Measurements on ZnO (zincite, mineral, given as specific gravity) yield a density of 5.68 g/cm³. By experiment, one obtains for S (monoclinic, specific gravity, water at 0 C = 1) a density of 1.958 g/cm³. By experiment, one obtains for SiO2 (P42/mnm, stishovite, 296 K) a density of 4.285 g/cm³. By experiment, one obtains for Al3(PO4)2(OH)2F(H2O)5 (fluorwavellite, orthorhombic) a density of 2.3 g/cm³.